formula, source, elastic constant C11 [GPa]
Hg5In2Te8 (77 K), experimental, 50.2
"BaF2 (Fm-3m, frankdicksonite, 298 K)", experimental, 90.7
"Ni (fcc, 300 K)", experimental, 247
CsAl(SO4)2(H2O)12, experimental, 31.18
"C (Fd-3m, diamond, 72.9 K)", experimental, 1087.5
SiO2 (β-quartz), experimental, 116.6
"C (graphite, 293 K)", experimental, 1060
"Mg (P63/mmc, hcp, 298 K)", experimental, 59